Experimental results

Task: give the experimental result for Al (for Zr, 828 to 913 K).
Answer: diffusion prefactor D0 34.3 cm²/s

Task: give the experimental result for Cu (impurity diffusion, for Zn).
Answer: diffusion prefactor D0 0.34 cm²/s

Q: What diffusion prefactor D0 has been measured for U (γ, for Fe, 1050 to 1350 K)?
A: 0.00027 cm²/s.

Task: give the experimental result for Fe (fcc, assessed from compiled data, bulk lattice diffusion, for Fe, 298 to 1811 K).
Answer: diffusion prefactor D0 0.7 cm²/s

Task: give the experimental result for Ag (for H).
Answer: diffusion prefactor D0 0.0028 cm²/s

Task: give the experimental result for Zr (Im-3m, polycrystal, β, lower-energy term of two listed, for Mo, 1173 to 1908 K).
Answer: diffusion prefactor D0 1.99e-06 cm²/s

Q: What diffusion prefactor D0 has been measured for Zr (Im-3m, polycrystal, β, second of two Arrhenius terms listed, for Ce, 1153 to 1873 K)?
A: 42.17 cm²/s.

Q: What diffusion prefactor D0 has been measured for Cu (for Fe, 993 to 1333 K)?
A: 1.01 cm²/s.

Task: give the experimental result for NaCl (for Hg, 720 to 820 K).
Answer: diffusion prefactor D0 8.2e-05 cm²/s

Q: What diffusion prefactor D0 has been measured for Al (for H, 673 to 873 K)?
A: 0.11 cm²/s.

Q: What diffusion prefactor D0 has been measured for PbCl2 (for Pb, 455 to 543 K)?
A: 7.8 cm²/s.

Q: What diffusion prefactor D0 has been measured for Si (undoped, vacancy contribution to self-diffusion, for Si)?
A: 20 cm²/s.